formula	unit cell (measured)
KGa3(SO4)2(OH)6 (R-3m, powder, jarosite type, along c)	c = 17.125 Å
ZrC (face-centred cubic)	a = 4.685 Å
Pt5Al3 (Rh5Ge3 type)	a = 10.7 Å, b = 5.41 Å, c = 3.95 Å
Ta1.2S2 (6R, approximate composition)	a = 3.315 Å
BiMnO3 (monoclinic distorted perovskite)	a = 10.93 Å, b = 11.31 Å, c = 7.98 Å
Co(IO3)2(H2O)4	a = 8.514 Å, b = 6.572 Å, c = 8.37 Å
C (Fd-3m, powder, diamond, heavily boron-doped (about 3% B), with vacancies, 293 K)	a = 3.578 Å
MgCl2(H2O)6 (bischofite)	a = 9.871 Å, b = 7.113 Å, c = 6.097 Å
Re7B3 (P63mc, hexagonal)	a = 7.504 Å
SiC (cubic)	a = 4.358 Å
Al6Si2O13 (ceramic, mullite, sintered pure mullite)	a = 7.569 Å, b = 7.697 Å, c = 2.881 Å
Ta2N (hexagonal)	a = 3.042 Å, c = 4.907 Å
Al7C3N3	a = 3.226 Å
Fe3Si (BiF3 type (D03))	a = 5.655 Å
NiSi2 (cubic)	a = 5.41 Å
Hg2GeSe4 (tetragonal, low-temperature modification)	a = 5.691 Å
ErFe5.6Al6.4 (I4/mmm, ThMn12 type)	a = 8.68 Å, c = 4.99 Å
SmCrO3 (orthorhombic)	c = 7.643 Å
BaBi4Ti4O15	c = 41.6 Å
MnO (Fm-3m, rock-salt (NaCl type))	a = 4.48 Å
K2ReF6 (P-3m1)	a = 5.879 Å, c = 4.611 Å
ZnO (P63mc, film, wurtzite, spray pyrolysis on glass at 450 C)	a = 3.242 Å, c = 5.202 Å
B4C (trigonal)	a = 5.62 Å
Pr (Fm-3m, ccp, 298 K)	a = 5.136 Å